- Al6(BO3)5F3 (P63/m, at 589 nm, jeremejevite, in the basal plane): refractive index (lab-measured) 1.647
- SiO2 (amorphous, at 60 nm, fused silica): refractive index (lab-measured) 0.862
- SiO2 (amorphous, at 336564 nm, vitreous silica, far infrared, 29.712 cm-1): refractive index (lab-measured) 1.93
- Mn2P2O7 (at 589 nm, monoclinic, middle principal value): refractive index (lab-measured) 1.704
- SiO2 (at 589 nm, α-quartz, middle principal value): refractive index (lab-measured) 1.544
- CuSeO3(H2O)2 (at 589 nm, orthorhombic, least principal value): refractive index (lab-measured) 1.712
- Pb5(VO4)3Cl (P63/m, at 589 nm, vanadinite, along c): refractive index (lab-measured) 2.27
- BaMgF4 (at 1060 nm, along c): refractive index (lab-measured) 1.467